Experimental results

Q: What density has been measured for TaGe2 (P6222, CrSi2 type)?
A: 11 g/cm³.

Q: What density has been measured for Na2ZnSi3O8 (P21, monoclinic)?
A: 2.9 g/cm³.